Laboratory data

## Cu2ZnSiS4 (α, orthorhombic)
Measured results
unit cell: c = 6.137 Å

## Li4AmO5 (I4/m, tetragonal)
Measured results
unit cell: a = 6.666 Å, c = 4.41 Å

## YBa2Cu3O7 (film, bottom layer, PLD on SrTiO3 at 861 C, cation disorder)
Measured results
unit cell: c = 11.739 Å

## SnS2 (α)
Measured results
unit cell: a = 3.62 Å, c = 5.85 Å

## Ni10P3Sn (Ni10P3Sn type)
Measured results
unit cell: c = 9.624 Å

## SrUO3.95 (R-3m, powder, γ, rhombohedral)
Measured results
unit cell: a = 3.921 Å, c = 18.443 Å

## SnSb (Fm-3m, cubic B1)
Measured results
unit cell: a = 6.142 Å

## VBr3
Measured results
unit cell: a = 6.4 Å, c = 18.53 Å

## CdThO3 (perovskite, monoclinic pseudocubic cell, 8 formula units)
Measured results
unit cell: a = 8.74 Å

## Mg(OH)1.67Cl0.33 (P-3m1, C6 type)
Measured results
unit cell: a = 3.21 Å, c = 5.62 Å

## MoAlP (hexagonal)
Measured results
unit cell: c = 6.639 Å

## BC3 (powder, graphitic)
Measured results
unit cell: a = 2.454 Å

## SiAs (GaTe type, monoclinic)
Measured results
unit cell: b = 3.668 Å

## CsPbBi3Se6 (β, hexagonal, 173 K)
Measured results
unit cell: a = 4.213 Å, c = 25.22 Å

## Mn3Si2O5(OH)4 (powder, caryopilite 1T, natural mineral, orthogonal subcell of modulated structure)
Measured results
unit cell: a = 5.693 Å, b = 9.854 Å, c = 7.273 Å

## TlDyS2 (monoclinic, unique axis c)
Measured results
unit cell: a = 7.05 Å, b = 15.88 Å, c = 4.06 Å